Experiments find that Na2Co(CNS)4(H2O)8 (julienite, monoclinic cell) has a monoclinic angle β of 91.63 °.

Experiments find that Mg2Al9O7(SiO4)4(OH) has a monoclinic angle β of 90 °.

Experiment gives KFe(CrO4)2 (yavapaiite type) a monoclinic angle β of 94.7 °.

Experiment gives XeF(Sb2F11) (monoclinic) a monoclinic angle β of 105.8 °.

Experiments find that NH4B5O6(OH)4(H2O)2 (α) has a monoclinic angle β of 99.92 °.

Experiments find that Na1.76Ca4Si25.68Al10.32O72(H2O)29.4 (stilbite) has a monoclinic angle β of 128 °.

Experiment gives CaAl2O4 (powder, monoclinic) a monoclinic angle β of 90.26 °.

Experiments find that Fe7Si8O22(OH)2 (grunerite, I2/m cell setting) has a monoclinic angle β of 109.8 °.

Experiment gives Na(LiAl2)(Al2Si2)O10(OH)2 (ephesite) a monoclinic angle β of 95 °.

Experiments find that NaAl(H2O)6(SO4)2(H2O)5 (mendozite) has a monoclinic angle β of 92.5 °.

Experiment gives Sn2P2Se6 a monoclinic angle β of 91.07 °.

Experiment gives Ba2CdCoAl2F14 (BaMnGaF7 type) a monoclinic angle β of 91.7 °.

Experiments find that WOCl2 (monoclinic) has a monoclinic angle β of 104.2 °.

Experiment gives Ag2Te (β, monoclinic) a monoclinic angle β of 113.7 °.

Experiment gives BaKP3O9(H2O)1 a monoclinic angle β of 95.24 °.

Experiments find that Mo2.06S3 (monoclinic, sub-cell; true cell has all axes doubled, 298 K) has a monoclinic angle β of 102.43 °.